According to lab measurements, K (enthalpy of atomisation of the solid in its standard state) has a cohesive energy of 89.2 kJ/mol.
In the laboratory, Nd (0 K) shows a cohesive energy of 328 kJ/mol.
According to lab measurements, Ar (solid, heat of sublimation) has a cohesive energy of 7.73 kJ/mol.
In the laboratory, Sm (enthalpy of sublimation at 25 C, 298 K) shows a cohesive energy of 207.2 kJ/mol.
In the laboratory, C (graphite, standard sublimation enthalpy to atoms at 298 K, 298 K) shows a cohesive energy of 716.68 kJ/mol.
According to lab measurements, La (standard enthalpy of atomisation) has a cohesive energy of 427 kJ/mol.
According to lab measurements, Am (0 K) has a cohesive energy of 284 kJ/mol.
According to lab measurements, Te (enthalpy of atomisation at 298 K, not 0 K, 298 K) has a cohesive energy of 196.7 kJ/mol.
In the laboratory, Mg (enthalpy of atomisation at 298 K, 298 K) shows a cohesive energy of 146.89 kJ/mol.
In the laboratory, Ar (solid, 0 K) shows a cohesive energy of 7.73 kJ/mol.
According to lab measurements, Mn (cubic, atomisation enthalpy at 298 K, 298 K) has a cohesive energy of 279.2 kJ/mol.
In the laboratory, Cs (heat of atomization at 25 C, 298 K) shows a cohesive energy of 78 kJ/mol.
In the laboratory, Pu (atomisation enthalpy) shows a cohesive energy of 342 kJ/mol.
According to lab measurements, Be (standard enthalpy of atomisation from the element's standard state, not 0 K energy) has a cohesive energy of 324 kJ/mol.
According to lab measurements, Os (0 K) has a cohesive energy of 790 kJ/mol.
In the laboratory, Ca (enthalpy of atomisation at 298 K, 298 K) shows a cohesive energy of 181.21 kJ/mol.
According to lab measurements, Be (standard enthalpy of atomisation) has a cohesive energy of 324 kJ/mol.
In the laboratory, Yb (sublimation (atomisation) enthalpy) shows a cohesive energy of 159 kJ/mol.
According to lab measurements, Os (enthalpy of atomisation at 298.15 K, 298 K) has a cohesive energy of 790 kJ/mol.
In the laboratory, S (standard atomisation enthalpy) shows a cohesive energy of 277 kJ/mol.
According to lab measurements, S (energy of sublimation) has a cohesive energy of 277 kJ/mol.
According to lab measurements, Rb (atomisation enthalpy at 298 K, 298 K) has a cohesive energy of 81.6 kJ/mol.
In the laboratory, Li (heat of atomization) shows a cohesive energy of 159.4 kJ/mol.
According to lab measurements, ZnS has a cohesive energy of 602 kJ/mol.
In the laboratory, Nb (atomization enthalpy at 298 K, not 0 K, 298 K) shows a cohesive energy of 733 kJ/mol.
According to lab measurements, Sn (standard enthalpy of formation of gaseous atoms) has a cohesive energy of 301 kJ/mol.
In the laboratory, Zr (enthalpy of atomisation at 298 K, 298 K) shows a cohesive energy of 608.4 kJ/mol.
According to lab measurements, MnO (298 K) has a cohesive energy of 915.1 kJ/mol.
According to lab measurements, Tc (P63/mmc, hcp, sublimation enthalpy at 298 K, 298 K) has a cohesive energy of 678 kJ/mol.
In the laboratory, GaN shows a cohesive energy of 901 kJ/mol.
In the laboratory, Nb (enthalpy of atomization at 298 K, 298 K) shows a cohesive energy of 774 kJ/mol.
According to lab measurements, Bi (enthalpy of atomisation at 298 K, not 0 K, 298 K) has a cohesive energy of 209.6 kJ/mol.